Q: What standard entropy has been measured for LiAlSi2O6 (β-spodumene, 298.15 K)?
A: 154.4 J/(mol K).

Task: give the experimental result for BaSO4 (barite, 298 K).
Answer: standard entropy 128.6 J/(mol K)

Task: give the experimental result for SrO (298 K).
Answer: standard entropy 54.9 J/(mol K)

Q: What standard entropy has been measured for V (bcc, 298.15 K)?
A: 28.936 J/(mol K).

Task: give the experimental result for CaWO4 (298 K).
Answer: standard entropy 126.36 J/(mol K)

Q: What standard entropy has been measured for Ag8SnSe6 (α, 298 K)?
A: 695.5 J/(mol K).

Q: What standard entropy has been measured for SrCl2 (298.15 K)?
A: 114.85 J/(mol K).

Q: What standard entropy has been measured for PbBi2Te4 (298 K)?
A: 385 J/(mol K).

Task: give the experimental result for PbS (298 K).
Answer: standard entropy 91 J/(mol K)

Task: give the experimental result for MnB2 (hexagonal, 298 K).
Answer: standard entropy 44.4 J/(mol K)

Task: give the experimental result for Al2Si2O5(OH)4 (halloysite, 298 K).
Answer: standard entropy 203 J/(mol K)

Task: give the experimental result for V2O5 (orthorhombic, 298 K).
Answer: standard entropy 130.5 J/(mol K)